Experimental results

SiO2 (at 7800 nm, quartz, along c) by measurement -> extinction coefficient 0.06
TiO2 (P42/mnm, film, at 266 nm, rutile, reactive sputter deposited, 298 K) by measurement -> extinction coefficient 2
Os (polycrystal, at 2480 nm) by measurement -> extinction coefficient 10
Pt (film, at 668 nm) by measurement -> extinction coefficient 3.7
CdTe (at 777 nm, maximum of exciton absorption line at 1.5958 eV, 4.2 K) by measurement -> extinction coefficient 1.5
Ti (at 700 nm) by measurement -> extinction coefficient 3.8
TiO2 (film, at 640 nm, 140 nm thick, substrate at 100 C) by measurement -> extinction coefficient 0.007
FeAl2 (at 515 nm) by measurement -> extinction coefficient 2.4
GaAs (at 399.8 nm, intrinsic, 298 K) by measurement -> extinction coefficient 2.1
Cu (film, at 1000 nm, vacuum-deposited thin film) by measurement -> extinction coefficient 6.3
Ni (at 603 nm) by measurement -> extinction coefficient 3.9
Ni (at 500 nm) by measurement -> extinction coefficient 3